## PtSb2 (approximate, calorimetric, 300 K)
Measured results
Debye temperature: 325 K

## Al62Cu25.5Fe12.5 (icosahedral quasicrystal, Mackay-type, calorimetric)
Measured results
Debye temperature: 350 K

## NbSi2 (film, from parallel-resistor fit to resistivity curve, resistivity)
Measured results
Debye temperature: 545 K

## Nb0.2Mo0.8 (bcc)
Measured results
Debye temperature: 461 K

## Be (low-temperature limit, calorimetric)
Measured results
Debye temperature: 1440 K

## Pt (0 K)
Measured results
Debye temperature: 234 K

## CaF2 (calorimetric)
Measured results
Debye temperature: 479 K

## Cu (Fm-3m, fcc, approximate, calorimetric)
Measured results
Debye temperature: 315 K

## Ag (from specific heat at higher temperatures, calorimetric)
Measured results
Debye temperature: 217 K

## Li (elastic)
Measured results
Debye temperature: 337 K

## NH4H2PO4 (elastic)
Measured results
Debye temperature: 262 K

## Y (from specific heat at T near half the Debye temperature, calorimetric)
Measured results
Debye temperature: 230 K